| compound | defect level above the valence band [meV], experimental |
|---|---|
| InSb (acceptor, In site, for Zn) | 9.86 |
| ZnO (deep acceptor, for Na) | 600 |
| GaAs (acceptor on As site, low concentration, for Si) | 34.8 |
| ZnS (acceptor, for P) | 550 |